Laboratory data

Researchers measured SiC (4H, donor, hexagonal site, for N) and found that its defect level below the conduction band is 52 meV.